Laboratory data

In the laboratory, Tb (5s, for Tb) shows a core-level binding energy of 45.6 eV.
According to lab measurements, Zr (3p1/2, for Zr) has a core-level binding energy of 343.5 eV.
According to lab measurements, GaSb (3d, relative to valence-band maximum, for Ga) has a core-level binding energy of 18.96 eV.
In the laboratory, C3N4 (powder, graphitic, 1s, N-(C)3 nitrogen, for N) shows a core-level binding energy of 400.21 eV.
In the laboratory, Fe (film, 2p3/2, metallic Fe in Ti-Fe multilayer surface, for Fe) shows a core-level binding energy of 706.4 eV.
In the laboratory, FeS2 (film, 2p3/2, component in mixed corrosion film on steel, for S) shows a core-level binding energy of 162.99 eV.